Laboratory data

Q: What cohesive energy has been measured for Na (Im-3m, bcc, heat of atomization at 298 K, 298 K)?
A: 109 kJ/mol.

Q: What cohesive energy has been measured for Pb (enthalpy of sublimation at 25 C, 298 K)?
A: 196.4 kJ/mol.

Task: give the experimental result for P (standard enthalpy of atomisation).
Answer: cohesive energy 332.2 kJ/mol

Q: What cohesive energy has been measured for Ga (sublimation enthalpy to atoms)?
A: 272 kJ/mol.

Task: give the experimental result for Pt (Fm-3m, fcc, standard enthalpy of atomisation).
Answer: cohesive energy 564 kJ/mol

Q: What cohesive energy has been measured for In (standard enthalpy of atomisation at 298 K, 298 K)?
A: 243 kJ/mol.

Task: give the experimental result for Bi (trigonal, atomisation enthalpy at 298 K, 298 K).
Answer: cohesive energy 198.7 kJ/mol

Task: give the experimental result for Ag (enthalpy of atomization).
Answer: cohesive energy 289 kJ/mol

Q: What cohesive energy has been measured for NaBr?
A: 581 kJ/mol.

Q: What cohesive energy has been measured for Ga (enthalpy of atomization at 298.15 K, 298.15 K)?
A: 277 kJ/mol.

Task: give the experimental result for Rb (Im-3m, bcc (W type), sublimation enthalpy).
Answer: cohesive energy 81.6 kJ/mol

Task: give the experimental result for Hf (standard atomisation enthalpy at 298 K, 298 K).
Answer: cohesive energy 619 kJ/mol

Task: give the experimental result for BaF2 (atomization energy of the solid, per formula unit).
Answer: cohesive energy 1533 kJ/mol

Q: What cohesive energy has been measured for Ag (fcc, heat of atomization)?
A: 286 kJ/mol.

Q: What cohesive energy has been measured for Zr (hcp, atomization enthalpy at 298.15 K, not 0 K, 298.15 K)?
A: 608.4 kJ/mol.

Task: give the experimental result for Sb (heat of atomization at 298 K, 298 K).
Answer: cohesive energy 259 kJ/mol

Task: give the experimental result for As (atomisation enthalpy at 298 K, 298 K).
Answer: cohesive energy 302 kJ/mol

Q: What cohesive energy has been measured for Si (standard enthalpy of atomisation, not 0 K energy)?
A: 450 kJ/mol.

Task: give the experimental result for MgSO4 (298 K).
Answer: cohesive energy 2708.1 kJ/mol

Q: What cohesive energy has been measured for C (graphite, atomization enthalpy at 298 K, 298 K)?
A: 718.38 kJ/mol.

Q: What cohesive energy has been measured for Ir (sublimation enthalpy to monatomic gas at 298 K, 298 K)?
A: 665.3 kJ/mol.

Q: What cohesive energy has been measured for Rh (enthalpy of atomisation)?
A: 553.1 kJ/mol.

Task: give the experimental result for Be (enthalpy of formation of the gas at 298.15 K, 298.15 K).
Answer: cohesive energy 324.6 kJ/mol

Task: give the experimental result for Re (atomisation enthalpy).
Answer: cohesive energy 770 kJ/mol